YbFe4P12 is a metal, with no band gap. KP15 is a semiconductor whose band gap is around 1.8 eV.